Experimental results

Experiments find that P (white, from specific gravity, 293 K) has a density of 1.82 g/cm³.
Experiment gives PbWO4 (powder) a density of 8.235 g/cm³.
Experiments find that Cu1.79S (digenite, cubic, deformed fluorite, Cu-rich side, 298 K) has a density of 5.605 g/cm³.
Experiment gives SiO2 (amorphous, fused quartz glass, 293 K) a density of 2.2 g/cm³.
Experiment gives KBr (initial density of shock specimen) a density of 2.73 g/cm³.
Experiments find that Cr3Si (Pm-3n, Cr3Si type) has a density of 6.46 g/cm³.
Experiments find that Pu2O3 (hexagonal, theoretical (fully dense)) has a density of 11.2 g/cm³.
Experiments find that BeAl2O4 (Pnma, chrysoberyl, specific gravity, yellow natural gem) has a density of 3.72 g/cm³.
Experiment gives Na4SnS4 (tetragonal, experimental density) a density of 2.64 g/cm³.
Experiments find that CeSF (P4/nmm, tetragonal PbFCl type) has a density of 5.67 g/cm³.
Experiment gives Zr (polycrystal, hcp, 97.6% purity, textured) a density of 6.557 g/cm³.
Experiment gives ZnO (298 K) a density of 5.5 g/cm³.
Experiment gives Pb0.5Mo3Se4 (rhombohedral, directly measured density) a density of 7.42 g/cm³.
Experiment gives Mg9Si4O18H2 (P21/c, clinohumite) a density of 3.14 g/cm³.
Experiments find that NaPO3 (sodium hexametaphosphate, Graham's salt) has a density of 2.484 g/cm³.
Experiments find that Si3N4 (theoretical density) has a density of 3.18 g/cm³.